Experiment gives Na2H2P2O7(H2O)6 (at 535 nm, middle principal value) a refractive index of 1.5. Experiments find that Ca2SiO4 (Pnnm, at 589 nm, β, middle principal value) has a refractive index of 1.7. Experiment gives Na26Si22Al18O84(H2O)12 (at 589 nm, in the basal plane) a refractive index of 1.5. Experiments find that Al(UO2)2(PO4)2(OH)(H2O)8 (C2/c, at 589 nm, threadgoldite, middle principal value) has a refractive index of 1.6. Experiments find that CdS (at 1000 nm, uniaxial crystal, in the basal plane) has a refractive index of 2.3. Experiments find that CaAl2Si2O8 (at 589 nm, high-temperature plagioclase, natural high-temperature form, least principal value) has a refractive index of 1.6. Experiment gives AlPO4 (at 589 nm, cristobalite type) a refractive index of 1.5. Experiment gives GeO2 (at 589 nm, quartz type, in the basal plane) a refractive index of 1.7. Experiment gives HgS (at 589 nm, cinnabar, greatest principal value) a refractive index of 3.3. Experiment gives SiO2 (amorphous, at 587.6 nm, fused silica, flame fused quartz, Type II) a refractive index of 1.5. Experiments find that CaAl2Si4O12(H2O)6 (at 589 nm, chabazite, mean index, natural mineral) has a refractive index of 1.5. Experiment gives ZrO2 (film, at 800 nm, monoclinic, polycrystalline film, average index) a refractive index of 2. Experiment gives K2ThF6 (at 589 nm, middle principal value) a refractive index of 1.5. Experiment gives SiC (at 589 nm, moissanite, least principal value) a refractive index of 2.6. Experiment gives K2S2O8 (P1, at 589 nm, K4_1 type, least principal value) a refractive index of 1.5. Experiment gives RbTiOPO4 (at 1064 nm, orthorhombic, greatest principal value, 293 K) a refractive index of 1.9.